Reported measurements

- Ni (Fm-3m, fcc): elastic constant C11 (measured) 245 GPa
- Pb0.9765Tl0.0235 (296 K): elastic constant C11 (measured) 49.58 GPa
- CdS (greenockite, 298 K): elastic constant C11 (measured) 86.5 GPa
- La3Ga5SiO14 (langasite): elastic constant C11 (measured) 188.49 GPa